Researchers measured CsPbI3 (at 435 nm) and found that its refractive index is 2.5.

When NaCa5H4(AsO4)5(H2O)4 (at 589 nm, mcnearite, single value) is measured, the refractive index is 1.6.

Researchers measured ZnSe (at 589.3 nm) and found that its refractive index is 2.6.

When MgO (at 1000 nm, Kodak Irtran 5) is measured, the refractive index is 1.7.

When Al2O3 (at 589.3 nm, sapphire, in the basal plane) is measured, the refractive index is 1.8.

Researchers measured As40Se60 (amorphous, film, at 632.8 nm, after light exposure, film under 100 nm thick) and found that its refractive index is 3.3.

When Si (film, at 600 nm, evaporated) is measured, the refractive index is 4.3.

Researchers measured KNb0.37Ta0.63O3 (at 630 nm, cubic, in cubic state) and found that its refractive index is 2.3.

When NaAl(SO4)2(H2O)12 (at 656.3 nm, cubic (soda alum)) is measured, the refractive index is 1.4.

When SiO2 (amorphous, film, at 436 nm) is measured, the refractive index is 1.5.

When BaAl2(SiO4)2 (at 589 nm, least principal value) is measured, the refractive index is 1.6.

Researchers measured CdSe (at 10600 nm, in the basal plane, 293 K) and found that its refractive index is 2.4.

Researchers measured ZrO2 (P21/c, at 589 nm, baddeleyite, average over directions) and found that its refractive index is 2.2.

When MgCl2 (at 589 nm, hexagonal, lower of two listed values) is measured, the refractive index is 1.6.

When HIO3 (at 1200 nm, α, least principal value) is measured, the refractive index is 1.8.

Researchers measured LiIO3 (at 532 nm, in the basal plane) and found that its refractive index is 1.9.

Researchers measured CaTiO3 (at 589 nm, perovskite, orthorhombic, middle principal value) and found that its refractive index is 2.4.

When HIO3 (at 650 nm, α, axes in IRE convention, a = 5.8878 A, along a, 298 K) is measured, the refractive index is 2.

Researchers measured Ge (Fd-3m, at 1800 nm, diamond) and found that its refractive index is 4.1.

Researchers measured Li2CO3 (at 589 nm, monoclinic, middle principal value, 298 K) and found that its refractive index is 1.6.

Researchers measured Al2O3 (R-3c, at 589 nm, corundum, synthetic, along c) and found that its refractive index is 1.8.

Researchers measured NH4Ce(SO4)2(H2O) (greatest principal value) and found that its refractive index is 1.6.

When NaMnF3 is measured, the refractive index is 1.4.

When LiNbO3 (R3c, at 650 nm, congruent composition, in the basal plane) is measured, the refractive index is 2.3.

Researchers measured Ca4MgAl4(PO4)6(OH)4(H2O)12 (C2, at 589 nm, montgomeryite, least principal value) and found that its refractive index is 1.6.

When Zn4(PO4)2(OH)2(H2O)3 (at 589 nm, spencerite, least principal value) is measured, the refractive index is 1.6.

Researchers measured Al(OH)3 (at 589 nm, gibbsite, least principal value) and found that its refractive index is 1.6.

When FeO(OH) (at 589 nm, goethite, least principal value) is measured, the refractive index is 2.3.

When PbS (at 91.83 nm) is measured, the refractive index is 0.69.

Researchers measured BaSi2O5 (Pnma, at 589 nm, sanbornite, middle principal value) and found that its refractive index is 1.6.

Researchers measured NaCl (high-frequency (electronic) value) and found that its refractive index is 1.5.

When MgCO3(H2O)3 (at 589 nm, nesquehonite) is measured, the refractive index is 1.5.